MgAl0.4Mn1.6O4 (cubic spinel, for Mn) | experimental | effective paramagnetic moment 4.77 μB
KMnF3 (for Mn) | experimental | effective paramagnetic moment 6.15 μB
LiFeAs (for Fe) | experimental | effective paramagnetic moment 0.2 μB
PrCo2B2 (for Pr) | experimental | effective paramagnetic moment 3.57 μB
CoCl2(H2O)6 (for Co, 300 K) | experimental | effective paramagnetic moment 4.82 μB
YbF3 (for Yb, 300 K) | experimental | effective paramagnetic moment 4.54 μB
TmRu2Ge2 (for Tm) | experimental | effective paramagnetic moment 7.1 μB
Er2(SO4)3(H2O)8 (for Er, 298 K) | experimental | effective paramagnetic moment 9.6 μB
Cs2VF6 (room temperature value, for V, 298 K) | experimental | effective paramagnetic moment 2.03 μB
TmAg2In (Fm-3m, L2_1 (Heusler), for Tm) | experimental | effective paramagnetic moment 7.33 μB
FeCl3 (for Fe) | experimental | effective paramagnetic moment 5.84 μB
CePdSb (P63/mmc, CaIn2 type, for Ce) | experimental | effective paramagnetic moment 2.6 μB
CePtIn (Fe2P type, for Ce) | experimental | effective paramagnetic moment 2.58 μB
Ho2PdSi3 (for Ho) | experimental | effective paramagnetic moment 10.58 μB
ErNiSn (Pnma, TiNiSi type, for Er) | experimental | effective paramagnetic moment 9.85 μB
Tb2O3 (C, for Tb) | experimental | effective paramagnetic moment 9.5 μB
FeCl3 (Curie-Weiss fit, for Fe) | experimental | effective paramagnetic moment 5.73 μB
HoAl2 (cubic, for Ho) | experimental | effective paramagnetic moment 10.7 μB
CeCu2Si2 (Curie-Weiss fit above 50 K, for Ce) | experimental | effective paramagnetic moment 2.62 μB
U0.70Gd0.30Al2 (for Gd) | experimental | effective paramagnetic moment 8.32 μB
YbCo2Zn19.52Cd0.48 (for Yb, along [111], 100 to 300 K) | experimental | effective paramagnetic moment 4.45 μB
MnF2 (for Mn) | experimental | effective paramagnetic moment 6 μB
GdCoSi2 (Cmcm, CeNiSi2 type, for Gd) | experimental | effective paramagnetic moment 7.5 μB
Er0.7Pr0.3 (polycrystal, average per rare-earth atom) | experimental | effective paramagnetic moment 8.2 μB
K2V(SO4)2(H2O)6 (Tutton salt, temperature independent, for V) | experimental | effective paramagnetic moment 3.77 μB
RbMnCl3 (for Mn) | experimental | effective paramagnetic moment 5.3 μB
GdNi2 (Fd-3m, C15, for Gd) | experimental | effective paramagnetic moment 7.82 μB
PuRh2 (Fd-3m, MgCu2 type, for Pu) | experimental | effective paramagnetic moment 0.88 μB
MnSe (α, for Mn, 303 to 433 K) | experimental | effective paramagnetic moment 5.58 μB
Nd3Ni13B2 (for Nd) | experimental | effective paramagnetic moment 3.8 μB
Mg0.2Mn0.8WO4 (for Mn) | experimental | effective paramagnetic moment 5.96 μB
Ni(NO3)2(H2O)6 (for Ni) | experimental | effective paramagnetic moment 3.24 μB